Values from experiment

Ca (sublimation enthalpy at 298 K, 298 K) was studied experimentally, and its cohesive energy equals 176.2 kJ/mol. Ag (enthalpy of atomization from standard state, 298 K) was studied experimentally, and its cohesive energy equals 289.1 kJ/mol. As measured, Ti (enthalpy of atomization at 25 C, 298 K) is found to have a cohesive energy of 469 kJ/mol. As measured, NaCl (enthalpy of atomisation at 298 K, 298 K) is found to have a cohesive energy of 640.15 kJ/mol. Re (enthalpy of atomisation at 298 K, not 0 K, 298 K) was studied experimentally, and its cohesive energy equals 774 kJ/mol. As measured, As (enthalpy of atomisation) is found to have a cohesive energy of 301.8 kJ/mol. As measured, B (enthalpy of atomisation) is found to have a cohesive energy of 562.7 kJ/mol. Ga (standard sublimation enthalpy to atoms) was studied experimentally, and its cohesive energy equals 277 kJ/mol. TiO (enthalpy at 298 K, per formula unit, 298.15 K) was studied experimentally, and its cohesive energy equals 1238.8 kJ/mol. Rb (standard atomization enthalpy) was studied experimentally, and its cohesive energy equals 86 kJ/mol. As measured, Rb (atomization enthalpy at 298 K, not 0 K, 298 K) is found to have a cohesive energy of 80.9 kJ/mol. Pu (atomisation enthalpy at 298 K from standard-state element, 298 K) was studied experimentally, and its cohesive energy equals 345 kJ/mol. V (sublimation enthalpy to monatomic gas at 298 K, 298 K) was studied experimentally, and its cohesive energy equals 514.2 kJ/mol. As measured, Na (bcc, 0 K) is found to have a cohesive energy of 108 kJ/mol. As measured, Ru (heat of atomisation) is found to have a cohesive energy of 648.5 kJ/mol. As measured, Sm is found to have a cohesive energy of 203.48 kJ/mol. Rb (enthalpy of atomisation) was studied experimentally, and its cohesive energy equals 82 kJ/mol. As measured, Si (sublimation enthalpy to monatomic gas at 298 K, 298 K) is found to have a cohesive energy of 455.6 kJ/mol. Rb (enthalpy of atomisation at 298.15 K, 298.15 K) was studied experimentally, and its cohesive energy equals 80.9 kJ/mol. As measured, Pb (enthalpy of formation of monatomic gas at 298 K, 298 K) is found to have a cohesive energy of 195.1 kJ/mol. As measured, V (Im-3m, bcc, heat of atomization) is found to have a cohesive energy of 514 kJ/mol. Pb (sublimation enthalpy to atoms) was studied experimentally, and its cohesive energy equals 195.2 kJ/mol. As measured, SiO2 (298 K) is found to have a cohesive energy of 1864.9 kJ/mol. Zr (0 K) was studied experimentally, and its cohesive energy equals 607.5 kJ/mol. As measured, Mg (standard sublimation enthalpy) is found to have a cohesive energy of 148 kJ/mol. As measured, Rb (atomisation enthalpy at 298 K, 298 K) is found to have a cohesive energy of 80.88 kJ/mol. Ge (0 K) was studied experimentally, and its cohesive energy equals 369.2 kJ/mol. As measured, Ca (enthalpy of atomisation) is found to have a cohesive energy of 177 kJ/mol. As measured, Mg (atomization enthalpy at 298 K, 298 K) is found to have a cohesive energy of 148 kJ/mol. Pb (enthalpy of atomisation) was studied experimentally, and its cohesive energy equals 195 kJ/mol. As measured, Ti is found to have a cohesive energy of 473.4 kJ/mol. As measured, Bi (sublimation enthalpy at 298 K, 298 K) is found to have a cohesive energy of 207.2 kJ/mol.